Measured properties

La0.7Sr0.3MnO3 (cubic) by measurement -> magnetic order ferromagnetic
USbSe (P4/nmm, PbFCl type) by measurement -> magnetic order ferromagnetic
Cr (Im-3m, α, spin density wave) by measurement -> magnetic order antiferromagnetic
TbAgSn (P63/mmc, CaIn2 type) by measurement -> magnetic order antiferromagnetic
DyB2C2 (LaB2C2 type, canted, with spontaneous magnetisation) by measurement -> magnetic order antiferromagnetic
SmAu2Si2 by measurement -> magnetic order antiferromagnetic
Mn11Ge8 (Mn11Cr8 type) by measurement -> magnetic order antiferromagnetic
Cs0.8Fe1.6Se2 (245 type, ordered Fe vacancies (ThCr2Si2-type fundamental cell)) by measurement -> magnetic order antiferromagnetic
NaMnCl3 (R-3, trigonal) by measurement -> magnetic order antiferromagnetic
ErAl2 (polycrystal, Laves phase) by measurement -> magnetic order ferromagnetic
Mn0.74Cu0.26 (γ (tetragonal, fct)) by measurement -> magnetic order antiferromagnetic
EuFe4Sb12 (filled skutterudite) by measurement -> magnetic order ferrimagnetic
(Bi0.84Fe0.16)2Se3 (2 K) by measurement -> magnetic order ferromagnetic
V5Se8 (film, ultra-thin film) by measurement -> magnetic order ferromagnetic
NiCl2 (hexagonal layer magnetic ion lattice) by measurement -> magnetic order antiferromagnetic
MnCr2O4 (Fd-3m, spinel, non-collinear B-site spins below 18 K) by measurement -> magnetic order ferrimagnetic